Measured properties

ZrSiO4 (I41/amd, at 589 nm, zircon, in the basal plane) was studied experimentally, and its refractive index equals 1.936.
LiNbO3 (film, at 632.8 nm, single-crystal sputtered film on c-sapphire, in the basal plane) was studied experimentally, and its refractive index equals 2.32.
As measured, SiO2 (amorphous, film, at 550 nm, electron-beam evaporated) is found to have a refractive index of 1.46.
Na2SO4 (at 589 nm, thenardite, greatest principal value) was studied experimentally, and its refractive index equals 1.4809.
As measured, BN (F-43m, zincblende, nominally at 540-590 nm) is found to have a refractive index of 2.117.
As measured, NH4H2PO4 (at 750 nm, along c) is found to have a refractive index of 1.4754.
KCaF3 (at 589 nm) was studied experimentally, and its refractive index equals 1.388.
As measured, Si (at 620 nm, crystalline) is found to have a refractive index of 3.91.